Measured properties

As measured, C (diamond) is found to have a static permittivity of 5.67. RbBr (low temperature) was studied experimentally, and its static permittivity equals 4.51. As measured, Ge (293 K) is found to have a static permittivity of 16.4. Bi3.25Nd0.75Ti3O12 (highly c-axis oriented grains, metal organic solution decomposition) was studied experimentally, and its static permittivity equals 156. SnS (orthorhombic) was studied experimentally, and its static permittivity equals 32. SrTiO3 (ceramic, typical technical ceramic) was studied experimentally, and its static permittivity equals 240. As measured, Ba2NaNb5O15 (orthorhombic, along b) is found to have a static permittivity of 228. As measured, PbTiO3 (ceramic, approximate value, 298 K) is found to have a static permittivity of 100. As measured, Ca(Li0.3333Nb0.6667)0.8Sn0.2O3 (ceramic, at microwave frequency) is found to have a static permittivity of 23.3. As measured, Sr1.86Ca0.14NaNb5O15 (ceramic, tungsten bronze, at 1 MHz, conventionally furnace sintered, 298 K) is found to have a static permittivity of 1312. As measured, ZnTe (clamped and unclamped equal, along a, 298 K) is found to have a static permittivity of 10.1. As measured, TiO2 (P42/mnm, powder, rutile, powder average) is found to have a static permittivity of 114. As measured, Sr2Ce2Ti5O16 (ceramic, microwave frequency) is found to have a static permittivity of 113. As measured, Al2O3 (α (sapphire), along a) is found to have a static permittivity of 9.4. As measured, PbTiO3 (perovskite, 298 K) is found to have a static permittivity of 200. LiTaO3 (X-cut, 112° Y-propagating SAW substrate) was studied experimentally, and its static permittivity equals 42. BaTiO3 (polycrystal, approximate, randomly oriented crystals, 298 K) was studied experimentally, and its static permittivity equals 1200. As measured, HIO3 (at 1 kHz, along c, 298 K) is found to have a static permittivity of 8.1. As measured, CuGaS2 is found to have a static permittivity of 7.6. As measured, SiO2 (quartz, clamped (constant strain), along a) is found to have a static permittivity of 4.5. KI (Fm-3m, NaCl structure, 500 Hz to 20 MHz, 300 K) was studied experimentally, and its static permittivity equals 5.11. As measured, BN (ceramic, hot-pressed, at 10 GHz, 293 K) is found to have a static permittivity of 4.15. Ba3.9Sm9.4Ti18O54 (ceramic, microwave frequency) was studied experimentally, and its static permittivity equals 79. As measured, BN (ceramic, hexagonal, at 1 MHz, 298 K) is found to have a static permittivity of 4. As measured, Se (hexagonal, 300 K) is found to have a static permittivity of 11. As measured, C (tetrahedrally coordinated) is found to have a static permittivity of 5.66. As measured, Bi0.49La0.01Na0.5TiO3 (ceramic, perovskite, at 100 kHz, 298 K) is found to have a static permittivity of 1036. As measured, Ca4.75Ni0.25Ta2TiO12 (ceramic, at microwave frequency (about 4 GHz)) is found to have a static permittivity of 35. Ba3MgTa2O9 (ceramic, microwave, about 10 GHz) was studied experimentally, and its static permittivity equals 24. As measured, KCl0.47Br0.53 (298 K) is found to have a static permittivity of 4.95. As measured, SiO2 (amorphous, film, thermally grown on Si) is found to have a static permittivity of 3.9. As measured, ZnSe is found to have a static permittivity of 8.976.